Laboratory data

Experiment gives Ba2NaNb5O15 (approximate) a melting point of 1450 °C.
Experiment gives MnO (nonstoichiometric compound) a melting point of 1785 °C.